Measured properties

compound, source, valence band width [eV]
CdF2, measured, 5.2
Si (Gamma1 to valence band top), measured, 12.5
"LaB6 (approximate, measured from Fermi level)", measured, 12
"Ne (Fm-3m, fcc)", measured, 1.3
"WO3 (γ (monoclinic), approximate, 298 K)", measured, 4
"LaNi5 (approximate full width, not FWHM)", measured, 3.2
"Ge (Γ1 to spin-orbit-averaged valence band top, 300 K)", measured, 13
"HfSe3 (ZrSe3 type, upper p-like valence band only)", measured, 6
CsAu (s-like valence band), measured, 2.6
"Al (occupied conduction band, bottom to Fermi level)", measured, 10.6
"VO2 (metallic, O 2p band only, metallic phase)", measured, 6
Al2O3 (full valence band width at half height), measured, 8.9
"GaN (P63mc, wurtzite, top valence band)", measured, 7
BP, measured, 16.9
ZrSe3 (upper p-like valence band only), measured, 6.5
Ge, measured, 12.6
"In2O3 (approximate total width, unannealed surface before and after ion sputtering)", measured, 6
"SiC (F-43m, 3C)", measured, 17
"GaN (P63mc, wurtzite, upper valence band (N 2p))", measured, 7
"In2O3 (total O 2p band width, before ion bombardment)", measured, 6
"Be (P63/mmc, hcp, occupied band width, Fermi level to Gamma1+)", measured, 11.9